| formula | heat capacity [J/(mol K)], experimental |
|---|---|
| MnO(OH) (manganite, 293 to 325 K) | 64.8 |
| PuS (293 K) | 62.4 |
| CrN (298 K) | 52.7 |
| Na2SO4 (thenardite, 298 K) | 127.28 |